Measurements on KB5O8(H2O)4 (orthorhombic, clamped, along a) yield a static permittivity of 5.5.
By experiment, one obtains for Bi0.71Ba0.29Fe0.696Ti0.297Zn0.007O3 (ceramic, eps33 at constant stress, poled, coarse-grained, 0.22 wt% MnO2) a static permittivity of 660.